Experimental results

As measured, InSb (F-43m, zincblende, direct, 2 K) is found to have a band gap of 0.24 eV.
Se (indirect, 298 K) was studied experimentally, and its band gap equals 1.85 eV.
CeO2 (Fm-3m, fluorite) was studied experimentally, and its band gap equals 3.2 eV.
PbS (Fm-3m, galena, approximate) was studied experimentally, and its band gap equals 0.41 eV.